composition, source, Curie-Weiss temperature [K]
"EuFe4As12 (Im-3, filled skutterudite, non-linear inverse susceptibility)", experimental, 46
Nd (in the basal plane), experimental, -11
NiCl2, experimental, 68.2
"CuMg0.5Mn1.5O4 (spinel, treated at 900 C in O2, furnace cooled)", experimental, 45
Ce0.6Nd0.4Al2, experimental, 4
"TmAu (Pm-3m, CsCl)", experimental, -5
"(Nb0.4Mo0.6)0.99Fe0.01 (Im-3m, bcc)", experimental, -9
"NiTiO3 (R-3, trigonal)", experimental, -11
"PrIr4B4 (P42/n, NdCo4B4 type)", experimental, -18
GdNi2Si2, experimental, -1
"UBe13 (Fm-3c, polycrystal, NaZn13 type, Curie-Weiss fit, high-temperature region)", experimental, -70
FeS, experimental, -1140
"EuFe4Sb12 (Im-3, filled skutterudite)", experimental, 19
"DyAlGa (P6/mmm, AlB2 type)", experimental, 1
ErAs, experimental, -1.5
YCo4B, experimental, 379
"Co1.2Zn0.8TiO4 (Fd-3m, ceramic, spinel, Curie-Weiss fit 77 to 300 K)", experimental, -20
Na4Ir3O8, experimental, -650
"Co2TiGa (Fm-3m, L2_1)", experimental, 134
"(Mo0.8Pd0.2)0.99Fe0.01 (bcc, 1% Fe dissolved in the alloy, Curie-Weiss fit after subtracting host susceptibility)", experimental, -10
LiCrO2, experimental, -700
Ce3Bi4Pt3 (Curie-Weiss fit above about 100 K), experimental, -125
"CuMnF5(H2O)7 (fit 2.2-300 K, uncertainty 2 K)", experimental, 0
MgAl0.4Mn1.6O4 (cubic spinel), experimental, -248